Laboratory data

When Y2.9Ce0.1Fe5O12 (Ia-3d, powder, garnet, Fe at tetrahedral 24d site, from recoil-free fraction) is measured, the Debye temperature is 464 K.
Researchers measured RbBr (Fm-3m, NaCl structure, from room-temperature elastic constants, elastic, 298 K) and found that its Debye temperature is 136 K.
Researchers measured NaCl (Fm-3m, NaCl structure, from Debye-Waller factors, diffraction, 298 K) and found that its Debye temperature is 278 K.
When LiI (elastic) is measured, the Debye temperature is 176 K.
Researchers measured Fe (low-temperature limit, calorimetric, 1 to 20 K) and found that its Debye temperature is 466 K.
Researchers measured BN (hexagonal, lattice vibrations along c axis, along c, diffraction) and found that its Debye temperature is 410 K.
When Ti0.5V0.5 (bcc) is measured, the Debye temperature is 285 K.
Researchers measured MoC0.69 (Fm-3m, α, B1 (NaCl type), calorimetric) and found that its Debye temperature is 620 K.
When InP (F-43m, zincblende, calorimetric, 200 K) is measured, the Debye temperature is 424 K.
Researchers measured TbB12 and found that its Debye temperature is 834 K.
Researchers measured Cu (low-temperature limit, calorimetric) and found that its Debye temperature is 348 K.
When Si (Fd-3m, diamond structure, from specific heat below 4 K, calorimetric) is measured, the Debye temperature is 658 K.